Experimental results

formula, source, optical gap [eV]
BaTiO3 (UV-vis absorption), experimental, 3.1
Bi2Te2Se (maximum of the Bi2Te3-Bi2Se3 alloy series), experimental, 0.3
"P (black phosphorus, 5-layer flake, PL peak, photoluminescence)", experimental, 0.8
"Ti0.92Ta0.08O2 (P42/mnm, film, rutile, indirect Tauc plot, pulsed laser deposited, transmittance)", experimental, 3.5
"ZnO (film, wurtzite, transmittance)", experimental, 3.4
"TiO2 (amorphous, film, sputtered, annealed at 150 C, absorbance)", experimental, 3.4
"K2La2Ti3O10 (powder, undoped, solid-state reaction)", experimental, 3.6
"CdTe (F-43m, film, zinc blende, Ag-doped, highest doping, spray-pyrolysed polycrystalline film, optical transmittance)", experimental, 1.5
"SnO2 (approximate, commonly observed experimental value)", experimental, 3.9
"Ba0.6Sr0.4TiO3 (ceramic, UV-vis absorption)", experimental, 3.1
AgGaSnSe4 (298 K), experimental, 1.7
"WO3 (film, CVD film annealed at 450 C, crystallized, porous, spectroscopic ellipsometry)", experimental, 3.1
"ZnGeN2 (film, direct, approximate, from excitonic PLE peak, photoluminescence excitation, 298 K)", experimental, 3.4
"C0.42H0.58 (amorphous, film, a-C:H, rf cathode PECVD, optical absorption)", experimental, 4.0
"SrBi2O6 (PbSb2O6 type, diffuse reflectance)", experimental, 2.0
"ZnO (film, Tauc plot)", experimental, 3.4